Task: give the experimental result for KCl (polycrystal, 99% dense).
Answer: shear modulus 10 GPa

Q: What shear modulus has been measured for Cs (Im-3m)?
A: 0.64 GPa.

Task: give the experimental result for Ni (soft temper, typical value, 293 K).
Answer: shear modulus 76 GPa

Task: give the experimental result for Ag (cubic, isotropic average, 298 K).
Answer: shear modulus 29 GPa

Task: give the experimental result for Ag (300 K).
Answer: shear modulus 26 GPa

Task: give the experimental result for TiAl (γ, 298 K).
Answer: shear modulus 76 GPa

Task: give the experimental result for VC (298 K).
Answer: shear modulus 157 GPa

Q: What shear modulus has been measured for Ti3AlCN (312 MAX phase)?
A: 137 GPa.

Q: What shear modulus has been measured for Al23O27N5 (Fd-3m, ceramic, γ-AlON, spinel)?
A: 130 GPa.

Q: What shear modulus has been measured for W?
A: 170 GPa.

Q: What shear modulus has been measured for Ir (quasi-isotropic, 298 K)?
A: 223 GPa.

Task: give the experimental result for Ta (Im-3m, bcc (A2)).
Answer: shear modulus 69 GPa

Q: What shear modulus has been measured for CaMoO4 (I41/a, powellite, isotropic average, 298 K)?
A: 40 GPa.

Q: What shear modulus has been measured for MgAl2O4 (polycrystal, cubic, polycrystal average from single-crystal data, 293 K)?
A: 107 GPa.

Task: give the experimental result for Al (along [100]).
Answer: shear modulus 28 GPa

Q: What shear modulus has been measured for Al2O3?
A: 148 GPa.

Q: What shear modulus has been measured for FeS2 (pyrite, Voigt-Reuss-Hill average, 298 K)?
A: 126 GPa.

Q: What shear modulus has been measured for Al6Si2O13 (ceramic, mullite, 96.5% dense, 298 K)?
A: 79 GPa.

Q: What shear modulus has been measured for LiF (geometric mean [C44(C11-C12)/2]^1/2 from single-crystal stiffnesses)?
A: 46 GPa.

Q: What shear modulus has been measured for KF?
A: 16 GPa.

Q: What shear modulus has been measured for AlMgB14?
A: 160 GPa.

Task: give the experimental result for CaCO3 (calcite, isotropic polycrystal average).
Answer: shear modulus 31 GPa

Q: What shear modulus has been measured for KAlSi3O8 (orthoclase, literature value used as rock-model input)?
A: 24 GPa.

Q: What shear modulus has been measured for MgAl2O4 (spinel, sqrt(c44(c11-c12)/2) from measured single-crystal constants, 300 K)?
A: 99 GPa.

Q: What shear modulus has been measured for NaI (polycrystal, 298 K)?
A: 8.5 GPa.

Q: What shear modulus has been measured for NbC (300 K)?
A: 188 GPa.

Q: What shear modulus has been measured for RbCl (polycrystal, 298 K)?
A: 7.4 GPa.

Task: give the experimental result for Te (trigonal).
Answer: shear modulus 16 GPa

Q: What shear modulus has been measured for U?
A: 71 GPa.

Task: give the experimental result for Al2O3 (R-3c, α, isotropic average).
Answer: shear modulus 163 GPa

Task: give the experimental result for Te (291 K).
Answer: shear modulus 16 GPa

Q: What shear modulus has been measured for NbBe12 (I4/mmm, D2b, highly anisotropic compound)?
A: 86 GPa.